According to lab measurements, BaY2F8 has a unit cell of a = 6.97 Å, b = 10.46 Å, c = 4.26 Å.

According to lab measurements, RbCs2C60 (fcc) has a unit cell of a = 14.555 Å.